By experiment, one obtains for SrF2 (783 to 1073 K) an activation energy of ionic conduction of 1.65 eV.
Measurements on NaAl11O17 (β-alumina, for Na, in the basal plane) yield an activation energy of ionic conduction of 0.17 eV.
Measurements on (ZrO2)0.92(Y2O3)0.08 (ceramic, cubic, grain (bulk) part, undoped, for O) yield an activation energy of ionic conduction of 1.14 eV.
Measurements on (ZrO2)0.91(Y2O3)0.09 (cubic fluorite, for O) yield an activation energy of ionic conduction of 0.8 eV.
Measurements on (ZrO2)0.97(Y2O3)0.03 (ceramic, tetragonal, grain (bulk) part, undoped, for O) yield an activation energy of ionic conduction of 0.95 eV.
Measurements on RbBr (Fm-3m, NaCl structure, close to melting point) yield an activation energy of ionic conduction of 2.03 eV.
Measurements on Li5La3Nb2O12 (garnet, for Li) yield an activation energy of ionic conduction of 0.43 eV.
Measurements on KCl (from fit of sigma, not sigma T, 823 to 1041 K) yield an activation energy of ionic conduction of 2.06 eV.
By experiment, one obtains for SnF2 (α, monoclinic, below the 443 K transition, for F) an activation energy of ionic conduction of 0.53 eV.
Measurements on Na3Zr2Si2PO12 (R-3c, NASICON, rhombohedral, for Na, 573 K) yield an activation energy of ionic conduction of 0.195 eV.
By experiment, one obtains for NaI (intrinsic, high-temperature range, 623 to 873 K) an activation energy of ionic conduction of 1.2288 eV.
By experiment, one obtains for Pb0.987Bi0.013F2.013 (from bulk resistance, Bi-doped fluorite solid solution, for F, 290 to 720 K) an activation energy of ionic conduction of 0.59 eV.
By experiment, one obtains for Li1.5Al0.5Ge1.5(PO4)3 (ceramic, NASICON-type, solid-state reaction, for Li) an activation energy of ionic conduction of 0.33 eV.
By experiment, one obtains for AgI (polycrystal, α, from fit of sigma, 493 to 803 K) an activation energy of ionic conduction of 0.051 eV.
Measurements on AgCl (near melting point, for Ag) yield an activation energy of ionic conduction of 0.8 eV.